Values from experiment

By experiment, one obtains for SrS2O6(H2O)4 (at 589 nm, hexagonal, relative to air, in the basal plane) a refractive index of 1.5293. By experiment, one obtains for MgSiO3 (at 589 nm) a refractive index of 1.65.